Reported measurements

- IrMn3 (Pm-3m, L12 (AuCu3 type)): density (experimental) 11100 kg/m³
- TiO2 (I41/amd, anatase, calculated from lattice parameters): density (experimental) 3880 kg/m³
- Ag (purest, 293 K): density (experimental) 10500 kg/m³
- NH4NO3 (II (tetragonal)): density (experimental) 1600 kg/m³
- SiO2 (amorphous, fused quartz): density (experimental) 2200 kg/m³
- Zr: density (experimental) 6480 kg/m³
- MgCO3 (293 K): density (experimental) 2960 kg/m³
- N2 (solid, at the triple point, 63.15 K): density (experimental) 947 kg/m³
- K2O: density (experimental) 2320 kg/m³
- Zn (293 K): density (experimental) 7140 kg/m³
- LiCl: density (experimental) 2060 kg/m³
- Mn3Ga (tetragonal, from X-ray cell, 300 K): density (experimental) 7180 kg/m³
- Sb2O3 (Pccn, valentinite, 293 K): density (experimental) 5780 kg/m³
- Pm (α, dhcp, 297 K): density (experimental) 7260 kg/m³
- Lu (298 K): density (experimental) 9840 kg/m³
- S (monoclinic, 293 K): density (experimental) 1960 kg/m³
- Ce (Im-3m, δ): density (experimental) 6700 kg/m³
- Co (99% Co, 298 K): density (experimental) 8840 kg/m³
- Ar (solid, solid cryogen): density (experimental) 1710 kg/m³
- NbC: density (experimental) 7900 kg/m³
- SrI2 (298 K): density (experimental) 4550 kg/m³
- Ag (Fm-3m, fcc, 293 K): density (experimental) 10500 kg/m³
- K2SO4 (373 K): density (experimental) 2660 kg/m³
- HBr (Pa-3, cubic, 116 K): density (experimental) 2780 kg/m³